{"formula": "K0.67CoO2 (powder, hexagonal, AABB oxygen packing)", "source": "lab-measured", "unit cell": "a = 2.84 Å, c = 12.26 Å"}
{"formula": "RuSr2Gd1.4Ce0.6Cu2O10 (I4/mmm, polycrystal, Ru-1222, oxygen-deficient, O10-delta)", "source": "lab-measured", "unit cell": "a = 3.86 Å, c = 28.57 Å"}
{"formula": "CoSe (P63/mmc, NiAs type)", "source": "lab-measured", "unit cell": "a = 3.63 Å, c = 5.3 Å"}
{"formula": "Al (fcc, 99.996% purity, 293 K)", "source": "lab-measured", "unit cell": "a = 4.05 Å"}
{"formula": "Tl0.9Pb0.1Sr2Y0.5Ca0.5Cu2O7", "source": "lab-measured", "unit cell": "a = 3.81 Å, c = 12.06 Å"}
{"formula": "Br0.4Co4Sb12 (Im-3, skutterudite)", "source": "lab-measured", "unit cell": "a = 9.04 Å"}
{"formula": "PrB6 (cubic)", "source": "lab-measured", "unit cell": "a = 4.15 Å"}
{"formula": "Cs2HgSn3S8 (orthorhombic)", "source": "lab-measured", "unit cell": "a = 7.67 Å, b = 12.34 Å, c = 17.9 Å"}
{"formula": "BaOs4Sb12 (Im-3, filled skutterudite)", "source": "lab-measured", "unit cell": "a = 9.34 Å"}
{"formula": "MoS2 (P63/mmc, 2H)", "source": "lab-measured", "unit cell": "c = 12.25 Å"}
{"formula": "Gd2BrC (P63/mmc)", "source": "lab-measured", "unit cell": "a = 3.79 Å, c = 14.21 Å"}
{"formula": "YAs (Fm-3m, NaCl structure)", "source": "lab-measured", "unit cell": "a = 5.8 Å"}